Values from experiment

By experiment, one obtains for GaAs (p-type, with Al, 300 K) a Schottky barrier for holes of 0.63 eV.
By experiment, one obtains for Si (p-type, with NiSi2) a Schottky barrier for holes of 0.43 eV.
By experiment, one obtains for Si (p+ Si contact, with TiSi2) a Schottky barrier for holes of 0.56 eV.
By experiment, one obtains for Si (p-type, with RhSi) a Schottky barrier for holes of 0.34 eV.